Reported measurements

SrS (Fm-3m, NaCl type, 298 K) was studied experimentally, and its formation enthalpy equals -108.1 kcal/mol. Ta2N (hexagonal, 298 K) was studied experimentally, and its formation enthalpy equals -64.7 kcal/mol. As measured, Na4SiO4 (298 K) is found to have a formation enthalpy of -507.25 kcal/mol. BaSO4 was studied experimentally, and its formation enthalpy equals -349.4 kcal/mol. As measured, KCNS (thiocyanate, 298 K) is found to have a formation enthalpy of -48.62 kcal/mol. As measured, GdH2 is found to have a formation enthalpy of -47.59 kcal/mol. Cr3C2 (Pnma, orthorhombic D5_10 type, 298 K) was studied experimentally, and its formation enthalpy equals -21 kcal/mol. In2Te5 (298 K) was studied experimentally, and its formation enthalpy equals -45.8 kcal/mol.